Q: What formation enthalpy has been measured for Ni0.7Pt0.3 (298 K)?
A: -7.812 kJ/mol.

Task: give the experimental result for MnS (red form, 298 K).
Answer: formation enthalpy -199.16 kJ/mol